Laboratory data

When Ce3S4 (298 K) is measured, the formation enthalpy is -421 kcal/mol.